Measured properties

Experiments find that CuFeS2 (chalcopyrite, from specific gravity) has a density of 4.3 g/cm³.

Experiments find that Cr2GaC (P63/mmc, theoretical density from lattice parameters) has a density of 6.81 g/cm³.

Experiment gives Mn4Al2(CO3)(OH)12(H2O)3 (charmarite-3T, X-ray density) a density of 2.5 g/cm³.

Experiments find that S (rhombic α) has a density of 2.1 g/cm³.